- Gd2Fe14B (8j1 site, for Fe, 298 K): quadrupole splitting (experimental) 0.07 mm/s
- Be3Al2Si6O18 (beryl, dilute Fe3+ impurity, octahedral site, for Fe, 298 K): quadrupole splitting (experimental) 0.86 mm/s
- Gd2Fe14C (16k1 site, for Fe, 4.2 K): quadrupole splitting (experimental) 0.09 mm/s
- CaTi0.33Fe0.67O2.67 (tetrahedral site, for Fe, 345 K): quadrupole splitting (experimental) 1.36 mm/s
- FeAl2O4 (spinel, Fe2+, composition close to FeAl2O4, for Fe, 298 K): quadrupole splitting (experimental) 1.59 mm/s
- KFe3(SO4)2(OH)6 (jarosite, for Fe): quadrupole splitting (experimental) 1.15 mm/s
- K2RuCl5(NO) (half e2qQ of the excited state, for Ru, 4.2 K): quadrupole splitting (experimental) 0.18 mm/s
- SnTaS2 (for Sn, 78 K): quadrupole splitting (experimental) 1.09 mm/s
- GdCu4Al8 (I4/mmm, ThMn12 type, for Gd): quadrupole splitting (experimental) 0.3 mm/s
- Mg0.36Fe0.34Ca0.30SiO3 (augite, Fe2+ at M1 site, natural sample, for Fe, 77 K): quadrupole splitting (experimental) 2.96 mm/s
- Na1.8Ca0.1Fe4.6Mg0.3Si8O22(OH)2 (amphibole, octahedral Fe3+, for Fe, 298 K): quadrupole splitting (experimental) 0.44 mm/s
- AlFeF5(H2O)7 (Fe2+ in Fe(OH2)6 octahedra, for Fe, 80 K): quadrupole splitting (experimental) 3.63 mm/s
- FeCl2(H2O) (for Fe, 100 K): quadrupole splitting (experimental) 2.59 mm/s
- FeCl2(H2O)4 (for Fe, 100 K): quadrupole splitting (experimental) 3.09 mm/s
- Sn (β, 4a site, for Sn, 298 K): quadrupole splitting (experimental) 0.29 mm/s
- Bi0.8Nd0.2FeO3 (ceramic, monoclinic, single sextet, magnetically ordered, for Fe, 298 K): quadrupole splitting (experimental) 0.0533 mm/s
- KMg2.6Fe0.6Al0.8Si3O10(OH)2 (mica, tetrahedral Fe3+, 62% of area, for Fe, 298 K): quadrupole splitting (experimental) 0.56 mm/s
- BaFe11MnO19 (hexaferrite, 12k site, for Fe, 80 K): quadrupole splitting (experimental) 0.42 mm/s
- K2SnCl4(H2O) (for Sn, 80 K): quadrupole splitting (experimental) 0.89 mm/s
- Mg0.914Fe0.076Al1.999O4 (Fd-3m, spinel, tetrahedral Fe2+, major doublet; natural, unannealed, for Fe, 150 K): quadrupole splitting (experimental) 0.46 mm/s
- FeZnF5(H2O)2 (for Fe, 293 K): quadrupole splitting (experimental) 0.59 mm/s
- Bi0.5Ba0.5Fe0.5Ti0.5O3 (paramagnetic doublet, for Fe, 298 K): quadrupole splitting (experimental) 0.5 mm/s
- Ti0.9Fe0.1O2 (P42/mnm, polycrystal, rutile, Fe3+ paramagnetic doublet, for Fe, 4.3 K): quadrupole splitting (experimental) 0.95 mm/s
- CaLaBa(Cu0.95Fe0.05)3O7 (P4/mmm, polycrystal, tetragonal, species B', Cu(2) square pyramidal plane site, aged 12 years, for Fe, 298 K): quadrupole splitting (experimental) 0.51 mm/s